As measured, Al2O3 (R-3c, ceramic, α (corundum), 99.9% alumina, grain size 1-6 um, 293 K) is found to have a thermal conductivity of 38.9 W/(m K).